Experimental results

LiF (Fm-3m, rocksalt) was studied experimentally, and its Poisson's ratio equals 0.22. As measured, EuB6 (from elastic constants, c12/(c11+c12), along [100], 200 K) is found to have a Poisson's ratio of 0.092. As measured, (ZrO2)0.88(Y2O3)0.12 (Fm-3m, cubic, typical composition, 12% yttria) is found to have a Poisson's ratio of 0.29. As measured, Si3N4 (ceramic, hot pressed, commercial grade) is found to have a Poisson's ratio of 0.27. As measured, BN (F-43m, zinc blende, derived from elastic constants, along [100], 300 K) is found to have a Poisson's ratio of 0.19. Al2O3 (ceramic, 773 K) was studied experimentally, and its Poisson's ratio equals 0.22. As measured, LiBaF3 (cubic, Hill average of single-crystal elastic constants, 293 K) is found to have a Poisson's ratio of 0.24.